Measured properties

In the laboratory, Al2O3 (R-3c, corundum, approximate value) shows a Knoop hardness of 2000 kgf/mm².
According to lab measurements, B4C (100 g load, 298 K) has a Knoop hardness of 3000 kgf/mm².